As measured, GaAs (along [100]) is found to have a Poisson's ratio of 0.312.

Al2O3 (R-3c, α-Al2O3, adiabatic, Hill average of single-crystal constants, 300 K) was studied experimentally, and its Poisson's ratio equals 0.228.

W (bcc, 298 K) was studied experimentally, and its Poisson's ratio equals 0.3.

ZnS (F-43m, zincblende) was studied experimentally, and its Poisson's ratio equals 0.32.

W (Im-3m, bcc) was studied experimentally, and its Poisson's ratio equals 0.299.

Si3N4 (ceramic, hot isostatically pressed, 99-100% dense, with sintering additives) was studied experimentally, and its Poisson's ratio equals 0.23.

SiO2 (polycrystal, trigonal, polycrystal average from single-crystal data, 293 K) was studied experimentally, and its Poisson's ratio equals 0.082.

As measured, InP (F-43m, zincblende, transverse strain along [0-11]; derived from measured elastic constants, along [011], 300 K) is found to have a Poisson's ratio of 0.02.

Mo (300 K) was studied experimentally, and its Poisson's ratio equals 0.292.

Al2O3 (ceramic, 99.5% alumina, bulk density 3.85 g/cm3) was studied experimentally, and its Poisson's ratio equals 0.26.

As measured, MoSi2 (I4/mmm, tetragonal, about 96% dense, 6.041 g/cc) is found to have a Poisson's ratio of 0.167.

As measured, CdS (polycrystal, hexagonal, isotropic average from single-crystal data, 293 K) is found to have a Poisson's ratio of 0.38.

As measured, NaClO3 (cubic, along [100]) is found to have a Poisson's ratio of 0.23.

Al2SiO5 (Pnma, sillimanite, isotropic average) was studied experimentally, and its Poisson's ratio equals 0.2705.

As measured, Fe (polycrystal, annealed, commercial purity) is found to have a Poisson's ratio of 0.29.

Pd was studied experimentally, and its Poisson's ratio equals 0.37.

KCl was studied experimentally, and its Poisson's ratio equals 0.28.

As measured, Fe (α) is found to have a Poisson's ratio of 0.283.

Ti45Zr20Be35 (amorphous) was studied experimentally, and its Poisson's ratio equals 0.36.

As measured, Si3N4 (ceramic, hot-pressed at 1600 C, mostly α with some β, glassy grain boundary phase) is found to have a Poisson's ratio of 0.27.

Gd (P63/mmc, α, close-packed hexagonal) was studied experimentally, and its Poisson's ratio equals 0.254.

As measured, RbCl (Fm-3m, rock salt, Hill average of single-crystal elastic constants, 300 K) is found to have a Poisson's ratio of 0.296.

As measured, Si3N4 (ceramic, hot-pressed commercial grade, NC 132, 298 K) is found to have a Poisson's ratio of 0.27.

As measured, Be2C is found to have a Poisson's ratio of 0.1.